Measured properties

[measured] RbBrO3 (hexagonal, 298 K): formation enthalpy = -364 kJ/mol
[measured] KClO4 (rhomb, 298 K): formation enthalpy = -427.2 kJ/mol
[measured] ZrN (298 K): formation enthalpy = -368 kJ/mol
[measured] Mg3Sb2 (hexagonal, 298 K): formation enthalpy = -300 kJ/mol
[measured] PrNi5 (CaCu5 type): formation enthalpy = -160.6 kJ/mol
[measured] CaFeSi2O6 (hedenbergite, 298.15 K): formation enthalpy = -2839.9 kJ/mol
[measured] Mg3N2 (298 K): formation enthalpy = -460.7 kJ/mol
[measured] V3Si (298 K): formation enthalpy = -150.62 kJ/mol
[measured] PbO (red, tetragonal, 298 K): formation enthalpy = -219 kJ/mol
[measured] Cu(NH3)2(NO3)2: formation enthalpy = -586 kJ/mol
[measured] As (yellow, relative to grey As, 298 K): formation enthalpy = 15 kJ/mol
[measured] PaCl4 (298 K): formation enthalpy = -1044 kJ/mol
[measured] Ca4Al2(CO3)0.5(OH)13(H2O)5.5 (AFm, 298 K): formation enthalpy = -8270 kJ/mol
[measured] CuSO4 (298 K): formation enthalpy = -769.86 kJ/mol
[measured] Sn (gray tin, 298 K): formation enthalpy = -1.96 kJ/mol
[measured] S (β (monoclinic), relative to α (orthorhombic) sulfur, 298.15 K): formation enthalpy = 0.33 kJ/mol